composition, source, standard entropy [cal/(mol K)]
"Al2SiO5 (kyanite, 298 K)", experimental, 20
WSi2 (298 K), experimental, 15
"Mg3Si4O10(OH)2 (talc, 298 K)", experimental, 62
"Ce (SOL-C, 298 K)", experimental, 17
K (298 K), experimental, 15
HfC0.98 (298.15 K), experimental, 9.4
Ru (298.15 K), experimental, 6.8
Cu (298 K), experimental, 8
Y(ReO4)3 (298 K), experimental, 88
"Se (hexagonal, 298 K)", experimental, 10
KH2PO4 (298 K), experimental, 32
"PbS (galena, 298 K)", experimental, 22
Tl2Se (298 K), experimental, 41
Ga2S3 (298 K), experimental, 34
VB2 (298 K), experimental, 7.2
Se (298 K), experimental, 10